Laboratory data

| compound | activation energy of diffusion [kcal/mol], lab-measured |
|---|---|
| Co (polycrystal, γ, for Ni, 1403 to 1643 K) | 67.4 |